As measured, Mg2SiO4 (Imma, wadsleyite, 293 to 1073 K) is found to have a volume thermal expansion coefficient of 31 10⁻⁶/K.

CaGeO3 (perovskite) was studied experimentally, and its volume thermal expansion coefficient equals 33 10⁻⁶/K.

As measured, PbS (Fm-3m, galena, 300 K) is found to have a volume thermal expansion coefficient of 58 10⁻⁶/K.

As measured, Ho (P63/mmc, hcp, 297 K) is found to have a volume thermal expansion coefficient of 34 10⁻⁶/K.

As measured, SrF2 (Fm-3m, fluorite, 298 K) is found to have a volume thermal expansion coefficient of 55 10⁻⁶/K.

As measured, Cd (hexagonal, 298 K) is found to have a volume thermal expansion coefficient of 93 10⁻⁶/K.

As measured, Ti (three times linear coefficient) is found to have a volume thermal expansion coefficient of 27 10⁻⁶/K.